Values from experiment

[experimental] SiO2 (α-cristobalite, 298 K): elastic constant C66 = 26 GPa
[experimental] LiNbO3 (constant electric field, from (c11-c12)/2): elastic constant C66 = 75 GPa
[experimental] MgSiO3 (protoenstatite, 298 K): elastic constant C66 = 67 GPa
[experimental] KNO3 (293 K): elastic constant C66 = 8.3 GPa